formula, source, electron mobility [cm²/(V s)]
"Kr (solid, zero field, near triple point)", measured, 3600
"ZnO (Sc-doped, hydrothermally grown)", measured, 121
"Cd3As2 (tetragonal, n-type, vapor grown, 4 sublimations, Hall, 297 K)", measured, 11000
In0.53Ga0.47As (zincblende), measured, 10000
"Si (Fd-3m, diamond structure, guide value for pure material, 298 K)", measured, 1450
"GaN (P63mc, film, 1.5e+18 carriers per cm³, wurtzite, n-type, undoped, N-polar MOCVD layer on sapphire)", measured, 245
NaCl, measured, 25
"GaSb (F-43m, zincblende, 300 K)", measured, 5000
"InP (film, 8.2e+13 carriers per cm³, n-type epitaxial layer, not intentionally doped, Hall, 77 K)", measured, 34000
"Al0.6Ga0.4N (film, 1e+19 carriers per cm³, n-type, Al fraction approximate, 298 K)", measured, 20
"ZnO (film, undoped, on MgZnO buffer layer, 298 K)", measured, 440
"Mg2Si (polycrystal, 1.4e+20 carriers per cm³, n-type, 2 at% Bi doped, sintered, Hall)", measured, 75
"GaSb (F-43m, cubic ZnS, light-mass electrons, 300 K)", measured, 5000
"SiC (P63mc, 6H, along a, 300 K)", measured, 350
"Al0.75Ga0.25N (film, 5.6e+18 carriers per cm³, n-type, Si-doped)", measured, 26
Te (300 K), measured, 1600